formula, source, formation enthalpy [kJ/mol]
Bi2O3, experimental, -564
Ca(OH)2 (298 K), experimental, -986
As2S5 (298 K), experimental, -146
CdCl2(H2O)2.5 (298.15 K), experimental, -1131.9
"N2O5 (solid, 298 K)", experimental, -41.84
NaAlSiO4 (nepheline), experimental, -2110.3
MgO (cubic), experimental, -601
Ba(OH)2 (298 K), experimental, -945
MgO (from combustion enthalpy of the element), experimental, -603
"Na2O2 (P-62m, hexagonal, 298 K)", experimental, -513.2
Ni2Si (298 K), experimental, -132
NiSe2, experimental, -108.78
BaAl2Si2O8 (298 K), experimental, -4222.1
"KIO3 (P1, triclinic, 298 K)", experimental, -508.2
Ti6O11 (298 K), experimental, -5248.1
"CdCl2 (hexagonal, 298 K)", experimental, -391